[measured] Al2(SO4)3(H2O)18 (85 to 290 K): volume thermal expansion coefficient = 81.1 10⁻⁶/K